La1.92Ba0.08CuO4 by measurement -> superconducting temperature 29 K
(La0.925Ba0.075)2CuO4 by measurement -> superconducting temperature 27 K
RhBi by measurement -> superconducting temperature 2.1 K
C4KHg (first-stage graphite intercalation compound, single-phase, (2x2) in-plane structure, highest value) by measurement -> superconducting temperature 1.53 K
YB6 by measurement -> superconducting temperature 7.5 K
YBa2Cu3O6.87 (ceramic, orthorhombic, onset of transition) by measurement -> superconducting temperature 93 K
Cu1.8Mo6S8 (triclinic) by measurement -> superconducting temperature 11 K
H0.1Nb0.9 (bcc) by measurement -> superconducting temperature 7.38 K
Tl2Ba2CaCu2O8 (polycrystal, Tl-2212, onset, in multiphase sample) by measurement -> superconducting temperature 108 K
Rb3C60 (fcc) by measurement -> superconducting temperature 29.6 K
PtSb (B8_1) by measurement -> superconducting temperature 2.1 K
ScOs2 (Laves) by measurement -> superconducting temperature 4.6 K
HgBa2Ca3Cu4O10 (maximum Tc, with excess oxygen x) by measurement -> superconducting temperature 125 K
Bi2Sr2CaCu2O8 (layered perovskite type) by measurement -> superconducting temperature 80 K
GdBa2Cu3O7 (nominal O7) by measurement -> superconducting temperature 92.2 K
Ni0.05Pd0.95Te2 (P-3m1, C6) by measurement -> superconducting temperature 1.4 K
Hg0.75Re0.22Ba2Ca5Cu6O15 (1256, highest among crystals) by measurement -> superconducting temperature 98 K
LaGe2 (orthorhombic, distorted) by measurement -> superconducting temperature 1.49 K
Nb3Os2 by measurement -> superconducting temperature 1.86 K
RbCs2C60 by measurement -> superconducting temperature 32.5 K
Bi1.05NbSe3.0 (ZFC-FC merging at 5 Oe, EDX composition) by measurement -> superconducting temperature 2.6 K
Mo6Se8 (PbMo6S8 type) by measurement -> superconducting temperature 6.3 K
Nb0.747Zr0.253 (nominal 25 wt% Zr) by measurement -> superconducting temperature 11 K
Rh0.4Ta0.6 (D8_b) by measurement -> superconducting temperature 2.35 K